Pb (0 K) | lab-measured | cohesive energy 2.04 eV per atom
Fe (heat of sublimation at 298 K, 298 K) | lab-measured | cohesive energy 4.2 eV per atom
Ge (standard sublimation enthalpy) | lab-measured | cohesive energy 4.08 eV per atom
Bi (sublimation energy) | lab-measured | cohesive energy 2.15 eV per atom
V2O3 | lab-measured | cohesive energy 6.21 eV per atom
Sn (sublimation energy) | lab-measured | cohesive energy 3.12 eV per atom
HfC (Fm-3m, NaCl type) | lab-measured | cohesive energy 8.225 eV per atom
SiO2 (atomization enthalpy at 298 K, from measured heats, 298 K) | lab-measured | cohesive energy 6.24 eV per atom
NaCl (Fm-3m, rock-salt) | lab-measured | cohesive energy 3.4 eV per atom
Zn (sublimation energy) | lab-measured | cohesive energy 1.4 eV per atom
Ni3Al (Pm-3m, L1_2) | lab-measured | cohesive energy 4.62 eV per atom
GaAs (F-43m, zincblende) | lab-measured | cohesive energy 3.25 eV per atom
Pt (fcc) | lab-measured | cohesive energy 5.84 eV per atom
Sn (white tin, heat of sublimation) | lab-measured | cohesive energy 3.13 eV per atom
Rb2O | lab-measured | cohesive energy 2.57 eV per atom
La (0 K) | lab-measured | cohesive energy 4.47 eV per atom